Values from experiment

When P (2p line, elemental component of surface-oxidised sample, for P) is measured, the core-level binding energy is 130 eV.
Researchers measured La2O3 (La 3d5/2, cleaned surface, for La) and found that its core-level binding energy is 833.7 eV.
Researchers measured Na (2p1/2, relative to Fermi level, for Na) and found that its core-level binding energy is 30.6 eV.
Researchers measured ZrO2 (film, Zr 3d5/2, surface oxide on Ti-Nb-Zr-Ta alloy, for Zr) and found that its core-level binding energy is 182.3 eV.
When Ag (M3 (3p3/2), for Ag) is measured, the core-level binding energy is 571 eV.
When UO2 (Fm-3m, fluorite, 4f7/2, charging and energy reference uncertain, for U) is measured, the core-level binding energy is 380.7 eV.
When La2CuO4 (2p3/2 main line (3d10 ligand-hole final state), for Cu) is measured, the core-level binding energy is 933 eV.
When NiFe2O4 (spinel, 2p1/2, for Ni) is measured, the core-level binding energy is 874.5 eV.
Researchers measured AlN (film, 2p, N-implanted Al, 5x10^17 ions/cm2, at projected range depth, for Al) and found that its core-level binding energy is 73.8 eV.
When Ni2O3(H2O)6 (2p1/2, for Ni) is measured, the core-level binding energy is 873.1 eV.
When Si (amorphous, film, 2p3/2, relative to vacuum level, for Si) is measured, the core-level binding energy is 104.01 eV.
Researchers measured Si (2p3/2, for Si) and found that its core-level binding energy is 99.4 eV.
Researchers measured P2O5 (2p3/2, for P) and found that its core-level binding energy is 135.2 eV.
When PdO (1s, C 1s set at 284.9 eV, for O) is measured, the core-level binding energy is 530.1 eV.
Researchers measured Yb2Hf2O7 (4f, ionization energy from vacuum level, lower-energy peak, for Yb) and found that its core-level binding energy is 15 eV.
Researchers measured Nb2O5 (film, Nb 3d5/2, surface oxide on Ti-Nb-Zr-Ta alloy, for Nb) and found that its core-level binding energy is 207 eV.
Researchers measured C (graphite, 1s, for C) and found that its core-level binding energy is 284.3 eV.
When WN (N 1s, for N) is measured, the core-level binding energy is 397.3 eV.
Researchers measured La1.85Sr0.15CuO4 (2p1/2 (L2), for Cu) and found that its core-level binding energy is 953 eV.
Researchers measured Rh (film, 3d5/2, untreated plated surface, mostly metallic, for Rh) and found that its core-level binding energy is 307.4 eV.
Researchers measured Ta2O5 (film, 4f7/2, thin surface oxide on Ta, for Ta) and found that its core-level binding energy is 26.5 eV.
When Ti (film, 2p3/2, metallic Ti in Ti-Fe multilayer surface, for Ti) is measured, the core-level binding energy is 453.5 eV.
Researchers measured Ga2O3 (powder, 3s, C 1s at 284.6 eV, for Ga) and found that its core-level binding energy is 160.6 eV.
When Ca10(PO4)6(OH)2 (film, 1s, sputtered in O2, C 1s at 284.6 eV, for O) is measured, the core-level binding energy is 531.5 eV.